Values from experiment

compound	activation energy of diffusion (lab-measured) [eV]
YH1.98 (intermediate-temperature region, from jump frequency, for H, 270 to 330 K)	0.336
Nb (low-temperature regime, tunnelling contributes, for H, 30 to 200 K)	0.068
Si (for In)	3.9
SiO2 (amorphous, network diffusion of oxygen, for O)	3.0789
Al (for Zn, 676 to 832 K)	1.32
Co (for Co)	2.6842
K (self-diffusion, for K)	0.406
Si (self-diffusion, for Si)	4.79
Si (enhanced effective diffusion, supersaturated B from doped oxide source, for B)	2.1
Ti (Im-3m, β, above about 1200 C, for Mn)	2.797
SiO2 (amorphous, fused silica, network diffusion, for O)	3.06
InAs (bulk section of profile, for Au, 873 to 1163 K)	0.65
UO2 (Fm-3m, fluorite, stoichiometric, for O)	2.5715
Si (for Al)	3.4
ZnS (P63mc, wurtzite, for Zn, 1198 to 1213 K)	1.52
Ge (for Cu, 850 to 1200 K)	1.55
ZnSe (Se-saturated, from two data points, for Se)	2.7
Si (intrinsic Si, for B)	3.46
SiO2 (amorphous, film, diffusing as water, for H2O)	0.8
InP (for Au, 873 to 1093 K)	0.48
W (for H, 1100 to 2400 K)	0.3903
Ti (Im-3m, β, above about 1200 C, for Mo)	2.2246
Si (intrinsic, for Si)	4.65
Ge (for Ag, 1050 to 1190 K)	0.45